Measured properties

composition, source, heat capacity [J/(mol K)]
TiC, lab-measured, 33
V2O5 (298 K), lab-measured, 130
CuCl (298 K), lab-measured, 48.6
Be2C (298 K), lab-measured, 43.3